- MoS2 (P63/mmc, 2H): unit cell (experimental) a = 3.2 Å
- AgInSe2 (I-42d, chalcopyrite, 298 K): unit cell (experimental) a = 6.095 Å, c = 11.69 Å